Laboratory data

## Al0.1CoCrFeNi (polycrystal, fcc, cold-rolled 50%, textured, along rolling direction)
Measured results
shear modulus: 60.3 GPa

## Si (Fd-3m, diamond cubic, isotropic average)
Measured results
shear modulus: 68.12 GPa